Some typical values of the band gap are 6.1 eV for LiI and 0 eV for Mo6Te6I2.